Experimental results

compound & method & superconducting temperature [K] \\
\hline
SmBa2Cu3O7 (ceramic, nominal x=0) & experiment & 88 \\
Nb3Ge (Pm-3n, Cr3Si type, Nb-rich phase boundary, off stoichiometry) & experiment & 4.9 \\
N0.76Nb0.85Zr0.15 & experiment & 14 \\
HgBa2CuO4 (Hg-1201, optimally doped, oxygen excess delta) & experiment & 97 \\
Mo6S4.8Te3.2 (Chevrel phase) & experiment & 2.7 \\
La1.9Ba0.1Cu0.9Ag0.1O4 (onset, oxygen content 4-y) & experiment & 35 \\
KOs2O6 & experiment & 9.6 \\
YBa2Cu3O7 (ceramic, oxygen content 7-delta) & experiment & 92 \\